composition, source, band gap [eV]
Ga2O3 (approximate literature value), measured, 4.9
"Ga0.32In0.68As (film, epilayer on InP, composition approximate, 300 K)", measured, 0.6
"ZnSe (cubic, 300 K)", measured, 2.67
InP, measured, 1.41